Reported measurements

When V2O4 (298 K) is measured, the heat capacity is 118 J/(mol K).